By experiment, one obtains for MgO (Fm-3m, rock salt, isothermal, from single-crystal constants, 298 K) a bulk modulus of 160 GPa. By experiment, one obtains for SiC (P63mc, 4H, adiabatic, from measured elastic constants, 300 K) a bulk modulus of 220 GPa. Measurements on InN (P63mc, wurtzite, fitted with unusually high pressure derivative 12.7) yield a bulk modulus of 126 GPa. By experiment, one obtains for RbI (cubic, from single-crystal elastic constants, 293 K) a bulk modulus of 11 GPa.